Q: What Knoop hardness has been measured for SiC (ceramic, 2 kg load, about 3.12 g/cm3)?
A: 1969 kgf/mm².

Task: give the experimental result for BaF2 (fluorite).
Answer: Knoop hardness 82 kgf/mm²

Task: give the experimental result for SiO2 (amorphous, fused silica, Corning 7957, 200 g load).
Answer: Knoop hardness 500 kgf/mm²

Task: give the experimental result for TiB2 (100 g load).
Answer: Knoop hardness 3250 kgf/mm²

Task: give the experimental result for Al2O3 (R-3c, sapphire).
Answer: Knoop hardness 1705 kgf/mm²

Task: give the experimental result for TaC.
Answer: Knoop hardness 1650 kgf/mm²

Task: give the experimental result for InSb (300 K).
Answer: Knoop hardness 223 kgf/mm²

Task: give the experimental result for VC (873 K).
Answer: Knoop hardness 1100 kgf/mm²

Q: What Knoop hardness has been measured for TiN?
A: 2300 kgf/mm².

Q: What Knoop hardness has been measured for SiC (P63mc, (1120) face, 6H, 100 g load, indenter parallel to c-axis)?
A: 2391 kgf/mm².

Task: give the experimental result for TiN (298 K).
Answer: Knoop hardness 1800 kgf/mm²

Task: give the experimental result for SiO2 (amorphous, synthetic fused silica).
Answer: Knoop hardness 650 kgf/mm²

Q: What Knoop hardness has been measured for Mo2C (ceramic, hot pressed, 95.55% dense, 400-1000 g loads, 298 K)?
A: 1320 kgf/mm².

Task: give the experimental result for B4C.
Answer: Knoop hardness 2500 kgf/mm²

Task: give the experimental result for TiC0.80 ((001) face, along [100], 298 K).
Answer: Knoop hardness 2000 kgf/mm²

Q: What Knoop hardness has been measured for BaF2?
A: 78 kgf/mm².

Task: give the experimental result for Gd3Ga5O12 ((111) face, garnet).
Answer: Knoop hardness 1098 kgf/mm²

Q: What Knoop hardness has been measured for TiO2 (293 K)?
A: 1000 kgf/mm².

Task: give the experimental result for MgAl2O4 (Fd-3m, ceramic, spinel).
Answer: Knoop hardness 1260 kgf/mm²

Q: What Knoop hardness has been measured for CeO2?
A: 800 kgf/mm².

Q: What Knoop hardness has been measured for BeO?
A: 1200 kgf/mm².

Q: What Knoop hardness has been measured for InAs (300 K)?
A: 381 kgf/mm².

Q: What Knoop hardness has been measured for Ge30P10S60 (amorphous)?
A: 185 kgf/mm².

Q: What Knoop hardness has been measured for KCl (200 g load, along [110])?
A: 7.2 kgf/mm².